Task: give the experimental result for BiRe2O6 (C2/c, for Re-Re, 298 K).
Answer: bond length 2.519 Å

Task: give the experimental result for KAlSiO4 (P63, kalsilite, mean of T2 tetrahedron, for Si-O).
Answer: bond length 1.609 Å

Q: What bond length has been measured for Ba1.14Mo8O16 (triclinic, Mo(2)-O(1), distorted clusters, for Mo-O)?
A: 2.051 Å.

Q: What bond length has been measured for BaY2CuO5 (Pnma, powder, shortest of several, for Cu-O)?
A: 1.976 Å.

Q: What bond length has been measured for BaBiO3 (C2/m, type 2 polymorph, monoclinic, average over six O around Bi2 site, for Bi-O, 298 K)?
A: 2.187 Å.

Q: What bond length has been measured for VO2 (P42/mnm, rutile, mean over VO6 octahedron, above the phase transition, for V-O)?
A: 1.925 Å.

Task: give the experimental result for NiAsS (for Ni-S).
Answer: bond length 2.34 Å

Task: give the experimental result for CuSO4(H2O)5 (water H2O(5), second H, for O-H).
Answer: bond length 0.96 Å

Q: What bond length has been measured for Ca(NH2BH3)2 (C2, for Ca-N)?
A: 2.466 Å.

Q: What bond length has been measured for NH4ClO3 (R3m, KBrO3 type, for Cl-O)?
A: 1.45 Å.

Task: give the experimental result for IrP2 (P21/c, arsenopyrite type, shorter, bonding metal-metal distance, for Ir-Ir, 298 K).
Answer: bond length 2.75 Å

Task: give the experimental result for Np(BH4)4 (P42/nmc, for Np-B, 130 K).
Answer: bond length 2.46 Å

Task: give the experimental result for InN (for In-N).
Answer: bond length 2.15 Å

Q: What bond length has been measured for KBF4 (avogadrite, orthorhombic, for B-F)?
A: 1.4 Å.

Q: What bond length has been measured for Ba(N3)2 (P21/m, for Ba-N)?
A: 2.898 Å.

Task: give the experimental result for La0.97Ce0.03FeO3 (orthorhombic perovskite, Fe-O2 bond, for Fe-O).
Answer: bond length 1.9568 Å

Task: give the experimental result for TaS3 (P21/m, monoclinic, Ta I-S(3), triangular base, for Ta-S).
Answer: bond length 2.509 Å

Task: give the experimental result for Ti1.083S2 (P-3m1, 1T, for Ti-S).
Answer: bond length 2.434 Å

Task: give the experimental result for As2S5 (amorphous, terminal S, one per As, for As-S).
Answer: bond length 2.12 Å

Q: What bond length has been measured for VN (Fm-3m, NaCl type (B1), for V-N)?
A: 2.072 Å.

Task: give the experimental result for RbBH4 (Fm-3m, face-centred cubic, for Rb-B).
Answer: bond length 3.52 Å

Task: give the experimental result for PdS (one of four unequal Pd-S distances, for Pd-S).
Answer: bond length 2.34 Å

Q: What bond length has been measured for Bi2Mo3O12 (powder, ordered defect scheelite, Mo(3)-O(12) bond, for Mo-O)?
A: 1.74 Å.

Task: give the experimental result for MoOCl3 (terminal Cl, for Mo-Cl).
Answer: bond length 2.28 Å